formula, source, standard entropy [J/(mol K)]
"Lu (hexagonal, 298 K)", experimental, 51
KBrO3 (trigonal), experimental, 149
ZnCl2 (298 K), experimental, 108.3
Cu2O (298.15 K), experimental, 92.94
I2 (298.15 K), experimental, 116.15
ZnF2 (298 K), experimental, 73.7
"FeO (wustite, 298 K)", experimental, 59.409
"SiO2 (P41212, low cristobalite (α), 298 K)", experimental, 43.47
IrS2 (298.15 K), experimental, 69
OsO4 (298 K), experimental, 136.9
CaC2 (tetragonal), experimental, 70
"TiS2 (trigonal, 298 K)", experimental, 78
"SiO2 (coesite, 298 K)", experimental, 40.668
LiBH4, experimental, 75.8
"Gd2(SO4)3(H2O)8 (monoclinic, 298 K)", experimental, 651.9
Pb (298.15 K), experimental, 64.81
Ir (298.15 K), experimental, 35.48
Cr8O21 (298 K), experimental, 512.96
UO2SO4(H2O)3 (298.15 K), experimental, 274.09
"S (β monoclinic, 298 K)", experimental, 32.6
"ZnSO4(H2O) (C2/c, 298 K)", experimental, 145.5
MgO (298.15 K), experimental, 27.91
SiC (298 K), experimental, 16.53
SrCl2 (298 K), experimental, 114.9
WOCl2 (298 K), experimental, 133.7
Ca (298.15 K), experimental, 41.42
Pt (298.15 K), experimental, 41.5
"KAlSi3O8 (microcline, 298.15 K)", experimental, 214.2
CdBr2 (hexagonal), experimental, 139
MgFe2O4 (298 K), experimental, 123.8
Li2CO3 (298.15 K), experimental, 90.37
"WOF4 (monoclinic, 298 K)", experimental, 175.7